Laboratory data

composition, source, extinction coefficient
"Ag (film, at 546.1 nm, sputtered)", measured, 3.1
Ti (at 632.8 nm), measured, 3.6
"Zn (at 589.3 nm, bulk metal)", measured, 5.5
"Ni (at 1060 nm, 298 K)", measured, 5.3